## Sn (isothermal)
Lab-measured results
bulk modulus: 54.2 GPa

## SrTiO3 (Pm-3m, cubic perovskite, 298 K)
Lab-measured results
bulk modulus: 177 GPa

## La2CuO4 (from measured elastic stiffnesses, 297 K)
Lab-measured results
bulk modulus: 113 GPa

## K2CuF4 (tetragonal, adiabatic, Hill average of measured single-crystal constants, 298 K)
Lab-measured results
bulk modulus: 37.63 GPa